YBa2Cu3O6.96 (Pmmm, powder, orthorhombic, Y-O2 bond, for Y-O, 296 K) | lab-measured | bond length 2.407 Å
SrBr2 (for Sr-Br) | lab-measured | bond length 3.21 Å
NbSe3 (P21/m, NbSe3 type, monoclinic, Se(7)-Se(9) pair, Nb III chain, for Se-Se) | lab-measured | bond length 2.374 Å
Ti2O3 (R-3c, corundum, shortest Ti-Ti pair, across shared octahedral face, for Ti-Ti, along c, 621 K) | lab-measured | bond length 2.69 Å
CdUO4 (R-3m, powder, α, for Cd-O) | lab-measured | bond length 2.42 Å
ReCl3 (metal-metal bond in Re3Cl9 cluster, for Re-Re) | lab-measured | bond length 2.49 Å
Na7H4Mn(IO6)3(H2O)17 (Pbcn, mean distance, for Mn-O) | lab-measured | bond length 1.9 Å
KFeF3 (for Fe-F) | lab-measured | bond length 2.06 Å
Y2O3 (Y on C2 site, 2 of 6 bonds, for Y-O) | lab-measured | bond length 2.278 Å
K2CS3(H2O) (P21/c, K(2)-O, for K-O) | lab-measured | bond length 2.745 Å
ZrN (Fm-3m, NaCl type, for Zr-N) | lab-measured | bond length 2.268 Å
Pt (Fm-3m, fcc, for Pt-Pt, 1200 K) | lab-measured | bond length 2.8 Å
CdTe (F-43m, derived from measured lattice constant, for Cd-Te) | lab-measured | bond length 2.806 Å
Na6MnCl8 (Fm-3m, powder, Mg6MnO8 type, Na-Cl(2), for Na-Cl, 300 K) | lab-measured | bond length 2.817 Å
Fe3C (Pnma, cementite, mean distance, FeI site, for Fe-C) | lab-measured | bond length 2.04 Å
HgWO4 (shortest of distorted octahedron, for W-O) | lab-measured | bond length 1.733 Å
Y (Im-3m, bcc, high-temperature phase, above 1460 C, for Y-Y) | lab-measured | bond length 3.56 Å
Sb2Te3 (to outer Te(I) layer, for Sb-Te) | lab-measured | bond length 2.95 Å
YBa2Cu3O6.81 (powder, orthorhombic, Cu1-O4 apical bond, chain copper site, for Cu-O, 298 K) | lab-measured | bond length 1.85 Å
YMnO3 (hexagonal, equatorial Mn-O4, after strong-gravity treatment, for Mn-O, 298 K) | lab-measured | bond length 2.0636 Å
Xe (Fm-3m, fcc, extrapolated to 0 K, for Xe-Xe) | lab-measured | bond length 4.35 Å
Mg2SiO4 (Pnma, forsterite, Mg(1)-O(2) bond, for Mg-O, 1873 K) | lab-measured | bond length 2.106 Å
As (metallic, trigonal, for As-As) | lab-measured | bond length 2.51 Å
CaTiO3 (Pnma, orthorhombic perovskite, for Ti-O) | lab-measured | bond length 1.961 Å